Values from experiment

GaP by measurement -> electron affinity 3.8 eV
GaAs ((110) face, cleaved surface, from ionisation energy minus band gap, 298 K) by measurement -> electron affinity 4.13 eV
C70 (fullerite) by measurement -> electron affinity 4.3 eV
GaN ((0001) face, n-type, some C and O residue, 298 K) by measurement -> electron affinity 3.3 eV
GaN (P63mc, wurtzite) by measurement -> electron affinity 3.3 eV
InAs by measurement -> electron affinity 4.88 eV
Ge (cubic) by measurement -> electron affinity 4.13 eV
Ne (solid, 24 K) by measurement -> electron affinity -1.1 eV